formula, source, density [g/cm³]
"Pd3Pb2 (P63mc, plumbopalladinite, calculated from X-ray cell)", lab-measured, 12.36